Cd2Hg2Br2S2
Bandgap: 2.41 eV

Hg3Te2UCl6
Bandgap: 2.6 eV